Reported measurements

Q: What superconducting temperature has been measured for Mo0.2Re0.2Ru0.2Ir0.2Pd0.2 (hcp)?
A: 1.6 K.

Task: give the experimental result for Hf (P63/mmc, α, A3).
Answer: superconducting temperature 0.13 K